Ag2BaSnS4 has a band gap of 1.88 eV.

How wide is the band gap in Ag2GeO3? It's around 1.8 eV.

AgInO2 possesses a band gap of about 1.92 eV.

AgPbSbS3 (Eg = 1.5 eV) is a semiconductor.